Cu2ZnSiSe4 is a semiconductor with a band gap of 2.2 eV.

Nb3Si has no band gap: it is a metal.